Researchers measured Ni45Ti20Zr25Al10 (amorphous) and found that its Young's modulus is 114 GPa.
Researchers measured WC and found that its Young's modulus is 716 GPa.
When Sm0.58Y0.42S (Fm-3m, polycrystal, NaCl type) is measured, the Young's modulus is 91.36 GPa.
Researchers measured SiC (ceramic, approximately 5% porosity) and found that its Young's modulus is 470 GPa.
When TiB2 (polycrystal, fibre) is measured, the Young's modulus is 521 GPa.
Researchers measured Sn (white) and found that its Young's modulus is 46.88 GPa.
When Co (P63/mmc, α (hcp), 298 K) is measured, the Young's modulus is 220.9 GPa.
When As2S3 (amorphous, 298 K) is measured, the Young's modulus is 15.85 GPa.